Iron germanium sulfide (Fe2GeS4)'s forbidden gap is about 1.36 eV. Silver gallium germanium sulfide (AgGaGeS4) is a semiconductor whose forbidden gap is about 2.8 eV.